Task: give the experimental result for CeCu2Si2 (polycrystal, gapless-superconducting sample; Tc depends on Cu stoichiometry).
Answer: superconducting temperature 0.47 K

Q: What superconducting temperature has been measured for HgBa2Ca3Cu4O10 (Hg-1234, oxygen excess x unspecified (O10+x))?
A: 123 K.